Reported measurements

- Cs3Sb2Br9 (β): melting point (lab-measured) 625 °C
- Na3IrBr6(H2O)12: melting point (lab-measured) 100 °C
- Cu2O (Pn-3m, cuprite): melting point (lab-measured) 1244 °C
- Na2Se (approximate): melting point (lab-measured) 875 °C
- Cu2S: melting point (lab-measured) 1121 °C
- Pt0.899Ir0.101 (10 wt% Ir): melting point (lab-measured) 1800 °C
- Ti2Co: melting point (lab-measured) 1055 °C
- RbBr0.5I0.5 (minimum of continuous solid solution): melting point (lab-measured) 618 °C